Measured properties

[measured] Pt (2000 K): Seebeck coefficient = -31 μV/K
[measured] Sb2Te3 (film, 1.1e+19 carriers per cm³, p-type, undoped sputtered film, in film plane, 303 K): Seebeck coefficient = 165 μV/K